Reported measurements

[measured] CsBr (250 K): thermal conductivity = 1 W/(m K)
[measured] HgSe (300 K): thermal conductivity = 1 W/(m K)
[measured] Bi2Se3 (298 K): thermal conductivity = 2.4 W/(m K)
[measured] Re: thermal conductivity = 48 W/(m K)
[measured] Al (472 K): thermal conductivity = 227 W/(m K)
[measured] Si3N4 (ceramic, 298 K): thermal conductivity = 27 W/(m K)
[measured] C (Fd-3m, diamond, type IIb, 473 K): thermal conductivity = 780 W/(m K)
[measured] Al6Si2O13 (mullite, 373 K): thermal conductivity = 5.4 W/(m K)
[measured] (LaS)1.20CrS2 (polycrystal, misfit-layered, lattice part, textured polycrystal, in the basal plane, 950 K): thermal conductivity = 1.1 W/(m K)
[measured] Ni3Al (1000 K): thermal conductivity = 36 W/(m K)
[measured] LiCaAlF6 (along a): thermal conductivity = 4.6 W/(m K)
[measured] ZrO2 (ceramic, refractory zirconia, 873.2 K): thermal conductivity = 2 W/(m K)